Experimental results

[lab-measured] Ga0.947Mn0.053As (film): magnetic order = ferromagnetic
[lab-measured] FeTe (P4/nmm, PbO structure): magnetic order = antiferromagnetic
[lab-measured] CuF2 (rutile-related): magnetic order = antiferromagnetic
[lab-measured] UPd2Al3 (commensurate with U lattice): magnetic order = antiferromagnetic
[lab-measured] TbP (NaCl type): magnetic order = antiferromagnetic
[lab-measured] CrCl3 (R-3, BiI3 type, zero field): magnetic order = antiferromagnetic
[lab-measured] NiNMn3 (cubic, triangular Γ5g, below 180 K): magnetic order = antiferromagnetic
[lab-measured] O2 (powder, α (monoclinic)): magnetic order = antiferromagnetic
[lab-measured] DyAg2In (Fm-3m, L2_1 (Heusler)): magnetic order = antiferromagnetic
[lab-measured] ErAl2 (with additional weak antiferromagnetic peak): magnetic order = ferromagnetic
[lab-measured] PrFeO3 (Pnma, orthorhombic perovskite, G-type): magnetic order = antiferromagnetic
[lab-measured] MnFeP0.45As0.55: magnetic order = ferromagnetic
[lab-measured] LaTiO3 (Pnma, perovskite, G-type Ti sublattice, GxFz): magnetic order = antiferromagnetic
[lab-measured] ErNi2B2C (body-centred tetragonal): magnetic order = antiferromagnetic
[lab-measured] USb2 (10 K): magnetic order = antiferromagnetic
[lab-measured] Sr2FeMoO6 (double perovskite, also described as ferromagnetic): magnetic order = ferrimagnetic